Values from experiment

As measured, K2Th(MoO4)3 (monoclinically distorted scheelite, alternative cell with a 16.960 A) is found to have a monoclinic angle β of 92 °.